HfC | measured | Young's modulus 505 GPa
MgF2 | measured | Young's modulus 138.5 GPa
Si3N4 (ceramic, hot pressed, about 1% Mg and Fe impurities, stress parallel to pressing direction, 298 K) | measured | Young's modulus 300 GPa
C (Fd-3m, diamond, approximate) | measured | Young's modulus 1050 GPa
YbAl3 (polycrystal, PECS sintered) | measured | Young's modulus 174 GPa
NbN (hexagonal) | measured | Young's modulus 480 GPa
Al (approximate rounded engineering value) | measured | Young's modulus 70 GPa
MgAl2O4 (Fd-3m, ceramic, spinel, Al2O3:MgO ratio 1.04) | measured | Young's modulus 269 GPa
CoCrMnNi | measured | Young's modulus 171 GPa
Ir (Fm-3m, fcc) | measured | Young's modulus 515 GPa
SiO2 (amorphous) | measured | Young's modulus 76.5 GPa
C (amorphous, film, sputtered without N2, low density 1.4 g/cm3) | measured | Young's modulus 175 GPa